Values from experiment

Task: give the experimental result for Ba2InAlO5 (P63/mmc).
Answer: unit cell a = 5.781 Å, c = 19.625 Å